Reported measurements

Measurements on KHF2 (I4/mcm, tetragonal) yield a unit cell of a = 5.67 Å, c = 6.81 Å.
Measurements on TbCo6Ge6 (P6/mmm, YCo6Ge6 type) yield a unit cell of a = 5.071 Å, c = 3.905 Å.
By experiment, one obtains for NH4Nd(SO4)2(H2O)4 a unit cell of a = 6.625 Å, b = 18.928 Å, c = 8.789 Å.
By experiment, one obtains for HfS3 (monoclinic, ZrSe3 type B, first setting, unique axis c along chains) a unit cell of a = 5.09 Å, b = 8.97 Å, c = 3.59 Å.
By experiment, one obtains for Cu5Cd8 (cubic) a unit cell of a = 9.659 Å.
By experiment, one obtains for EuBa2Cu3O7 (once heated in air, oxygen deficiency not determined, 300 K) a unit cell of a = 3.857 Å, b = 3.9 Å, c = 11.749 Å.
Measurements on NiSeO4(H2O)6 (P41212, powder, tetragonal, 298 K) yield a unit cell of a = 6.914 Å, c = 18.42 Å.
By experiment, one obtains for Fe2P (C22 type) a unit cell of a = 5.87 Å, c = 3.46 Å.
By experiment, one obtains for K3Ga3Ge6.17Sn0.83Se20 (monoclinic) a unit cell of a = 7.084 Å, b = 39.404 Å, c = 7.021 Å.
By experiment, one obtains for KNO2 (monoclinic) a unit cell of b = 4.99 Å, c = 7.31 Å.
Measurements on NiAsS (P213, cubic) yield a unit cell of a = 5.68 Å.
By experiment, one obtains for NaCa2Mn2(AsO4)3 (manganberzeliite) a unit cell of a = 12.5 Å.